Laboratory data

Task: give the experimental result for Cr2O3 ((001) face, for CO).
Answer: heat of adsorption 45 kJ/mol

Q: What heat of adsorption has been measured for Pd (polycrystal, low coverage, for O2, 298 K)?
A: 294 kJ/mol.

Task: give the experimental result for Co (for O2).
Answer: heat of adsorption 385 kJ/mol

Q: What heat of adsorption has been measured for Ru ((10-10) face, initial heat, vanishing coverage, dissociative, for H2)?
A: 80 kJ/mol.

Q: What heat of adsorption has been measured for Pd ((111) face, initial heat, vanishing coverage, dissociative, for H2)?
A: 88 kJ/mol.

Task: give the experimental result for W (chemisorption, for H2).
Answer: heat of adsorption 191.8 kJ/mol

Q: What heat of adsorption has been measured for Al2O3 (differential heat near zero coverage, from helium, chromatographic adsorbent, for 1-C4H8)?
A: 43 kJ/mol.

Q: What heat of adsorption has been measured for Fe (polycrystal, low coverage, for CO2, 298 K)?
A: 280 kJ/mol.

Q: What heat of adsorption has been measured for Rh ((100) face, dissociative, zero-coverage limit, per O2 molecule, for O2)?
A: 384 kJ/mol.

Task: give the experimental result for Rh ((100) face, initial heat, low coverage, for C2H4, 300 K).
Answer: heat of adsorption 175 kJ/mol

Q: What heat of adsorption has been measured for FeSbO4 (powder, but-1-ene, weak reversible adsorption, for C4H8)?
A: 49.6 kJ/mol.

Q: What heat of adsorption has been measured for Rh (initial heat of chemisorption, for H2)?
A: 108.7 kJ/mol.

Task: give the experimental result for Pd (film, linear CO, zero-coverage limit, film on Ta(110), approximate, for CO).
Answer: heat of adsorption 96 kJ/mol

Task: give the experimental result for Pt ((111) face, molecular adsorption, for N2).
Answer: heat of adsorption 15.2 kJ/mol

Task: give the experimental result for Ru ((100) face, desorption energy from fit to surface lifetime, for N2, 300 K).
Answer: heat of adsorption 31 kJ/mol

Q: What heat of adsorption has been measured for Ti (polycrystal, low coverage, for CO2, 298 K)?
A: 787 kJ/mol.

Task: give the experimental result for SiO2 (silicalite-1, initial heat, zero-coverage limit, microporous zeolite, for C3H8).
Answer: heat of adsorption 37.79 kJ/mol

Q: What heat of adsorption has been measured for Pd ((111) face, for H2)?
A: 88 kJ/mol.

Task: give the experimental result for Ni ((100) face, initial heat, low coverage, for H2).
Answer: heat of adsorption 95 kJ/mol

Task: give the experimental result for Ir ((321) face, desorption energy, coverage much below 1, for Xe, 78 to 125 K).
Answer: heat of adsorption 32.6 kJ/mol

Task: give the experimental result for Ir ((511) face, fcc, initial (maximum) heat, for Xe, 115 K).
Answer: heat of adsorption 30.2 kJ/mol

Q: What heat of adsorption has been measured for Pd ((100) face, terrace sites, vicinal 5.6 deg, <110> steps, zero coverage limit, for Xe)?
A: 36.4 kJ/mol.

Task: give the experimental result for W ((321) face, single W adatom binding energy, derived from desorption field, for W).
Answer: heat of adsorption 640 kJ/mol

Task: give the experimental result for Fe (polycrystal, zero coverage limit, for H2, 298 K).
Answer: heat of adsorption 142 kJ/mol

Q: What heat of adsorption has been measured for Rh ((110) face, initial heat, vanishing coverage, dissociative, for H2)?
A: 92 kJ/mol.

Q: What heat of adsorption has been measured for Mn (for O2)?
A: 630 kJ/mol.

Task: give the experimental result for Ni (for H2).
Answer: heat of adsorption 90 kJ/mol

Q: What heat of adsorption has been measured for Ta (for O2)?
A: 890 kJ/mol.

Task: give the experimental result for W (for NH3).
Answer: heat of adsorption 293 kJ/mol

Q: What heat of adsorption has been measured for Al2O3 (differential heat near zero coverage, from helium, chromatographic adsorbent, for CH4)?
A: 13 kJ/mol.

Task: give the experimental result for Co (polycrystal, low coverage, for O2, 298 K).
Answer: heat of adsorption 420 kJ/mol

Task: give the experimental result for Pt ((211) face, initial heat, low coverage, for C2H4, 300 K).
Answer: heat of adsorption 180 kJ/mol